Laboratory data

Experiment gives Mo (Im-3m, (001) face, bcc) a work function of 4.5 eV. Experiment gives Cd a work function of 3.9 eV. Experiments find that WO3 (film) has a work function of 6.2 eV. Experiments find that Ta (outgassed surface, 293 K) has a work function of 4 eV. Experiment gives W ((100) face, Richardson work function, from slope of Richardson plot) a work function of 4.6 eV. Experiment gives YbB6 (Richardson constant 2.5 A/cm2K2) a work function of 3.1 eV. Experiments find that PrB6 (Richardson work function) has a work function of 3.5 eV. Experiments find that Ni (clean surface) has a work function of 4.7 eV. Experiment gives Y2O3 a work function of 3.3 eV. Experiment gives ZnO ((000-1) face, polished and annealed) a work function of 4.6 eV. Experiment gives Al ((100) face) a work function of 4.4 eV. Experiments find that Sr (fcc) has a work function of 2.7 eV. Experiment gives Ta ((100) face) a work function of 4.1 eV. Experiments find that Mo0.35Rh0.65 (P63/mmc, (0001) face, ε (hcp)) has a work function of 4.9 eV. Experiment gives Sm (polycrystal, preferred literature value) a work function of 3 eV. Experiment gives Ge (in vacuum) a work function of 4.8 eV.